{"formula": "In2O3 (film)", "source": "experimental", "valence band width [eV]": 6}
{"formula": "GaAs (F-43m, zincblende, valence band top to lowest valence band at zone centre)", "source": "experimental", "valence band width [eV]": 13}
{"formula": "RbCl", "source": "experimental", "valence band width [eV]": 2.3}
{"formula": "SiO2 (upper valence band only, oxygen non-bonding 2p, approximate)", "source": "experimental", "valence band width [eV]": 3.3}
{"formula": "GaP (F-43m, zincblende)", "source": "experimental", "valence band width [eV]": 13}
{"formula": "NaBr", "source": "experimental", "valence band width [eV]": 3.8}
{"formula": "ZrSe3 (ZrSe3 type, upper p-like valence band only)", "source": "experimental", "valence band width [eV]": 5.8}
{"formula": "HfSe3 (ZrSe3 type, upper p-like valence band only)", "source": "experimental", "valence band width [eV]": 6}
{"formula": "In2O3 (approximate total width, unannealed surface before and after ion sputtering)", "source": "experimental", "valence band width [eV]": 6}
{"formula": "ZrSe3 (ZrSe3 type, upper p-like valence band only)", "source": "experimental", "valence band width [eV]": 6.5}